Task: give the experimental result for Si (density-of-states, 300 K).
Answer: electron mass 1.07 m_e

Task: give the experimental result for InSb (6.6e+17 carriers per cm³, n-type, mass at Fermi level, nonparabolic band; measured at either 77 or 296 K).
Answer: electron mass 0.033 m_e

Task: give the experimental result for SiC (F-43m, 3C, longitudinal, 45 K).
Answer: electron mass 0.677 m_e

Task: give the experimental result for SiC (R3m, 15R, along c).
Answer: electron mass 0.53 m_e

Q: What electron mass has been measured for GaSb (cubic)?
A: 0.041 m_e.

Q: What electron mass has been measured for BaSnO3 (Pm-3m, film, 7.6e+20 carriers per cm³, cubic perovskite, heavily n-type doped, nonparabolic band)?
A: 0.36 m_e.

Q: What electron mass has been measured for GaAs (F-43m, zincblende)?
A: 0.07 m_e.

Task: give the experimental result for GaAs (parabolic mass near band bottom, 4 K).
Answer: electron mass 0.067 m_e